Measured properties

| composition | quadrupole splitting [mm/s], lab-measured |
|---|---|
| AuSe (powder, β, Au(I) site, side-by-side doublet fit, minor α-AuSe and Au impurity, for Au) | 4.8 |
| Cs2FeCl4 (for Fe, 300 K) | 1.3 |
| Gd2Fe14B (4f site, for Gd, 4.2 K) | 3.6 |
| Al2O3 (corundum, Fe2+ dopant in Al2O3, for Fe) | 1.1 |
| KAuCl4(H2O)2 (for Au, 4.2 K) | 1.4 |
| CdFe2O4 (ceramic, quenched from 1000 C, for Fe, 298 K) | 0.79 |
| Sm3Fe24.0Cr5.0 (Fe site group 1 of 5, for Fe, 4.2 K) | 0.1 |
| Ca0.6Fe1.4Si2O6 (pyroxene, Fe2+ at M2, synthetic, for Fe, 298 K) | 1.8 |